Values from experiment

composition, source, bond length [Å]
"CdSb (orthorhombic, for Sb-Sb)", lab-measured, 2.81
"Pa (body-centred tetragonal, for Pa-Pa, 298 K)", lab-measured, 3.212
"La (α, for La-La)", lab-measured, 3.739
"PCl5 (in octahedral PCl6- anion, for P-Cl)", lab-measured, 2.06
"Ba5Fe9S18 (P4/ncc, mean, for Fe-S)", lab-measured, 2.26
"PbF2 (shortest of several unequal bonds, for Pb-F)", lab-measured, 2.41
"Ce (Fm-3m, fcc, for Ce-Ce, 93 K)", lab-measured, 3.4
"PdSb (P63/mmc, NiAs type, for Pd-Pd)", lab-measured, 2.78
"Th3Pd5 (hP8-Th3Pd5 type, shortest, for Th-Pd)", lab-measured, 2.933
"N2H5ClO4 (C2/c, to O(1) site, for Cl-O)", lab-measured, 1.428
K2OsNCl5 (for Os-N), lab-measured, 1.614
"GaP (sphalerite, for Ga-P)", lab-measured, 2.36
"Tl4Hg3As8Sb2S20 (vrbaite, shortest bond, for Sb-S)", lab-measured, 2.48
"HfB2 (P6/mmm, C32, for Hf-B)", lab-measured, 2.51
"MnTe (P63/mmc, α, NiAs type, for Mn-Te, 298 K)", lab-measured, 2.923
"Ca3WO5Cl2 (basal bonds of square pyramidal WO5, for W-O)", lab-measured, 1.9
"H2O (ice Ih, hydrogen-bonded O...O distance, near the melting point, for O-O)", lab-measured, 2.76
"CoCl2(H2O)6 (C2/m, for Co-Cl)", lab-measured, 2.43
"IrHo3I3 (P21/m, shortest, for Ho-I, 293 K)", lab-measured, 3.133
"NaOCN (R-3m, for C-N)", lab-measured, 1.13
"Tl (hexagonal, to closest atom out of basal plane, for Tl-Tl)", lab-measured, 3.41
"Pb4Sb4S11 (shortest bond at fivefold Sb(I) site, for Sb-S)", lab-measured, 2.437
"BaI2 (Pnma, PbCl2 type, mean over 9-coordinate shell, for Ba-I)", lab-measured, 3.67
K2PtCl4 (for Pt-Cl), lab-measured, 2.316